When Sc (P63/mmc, α, hexagonal close-packed, adiabatic, 293 K) is measured, the elastic constant C13 is 29.4 GPa.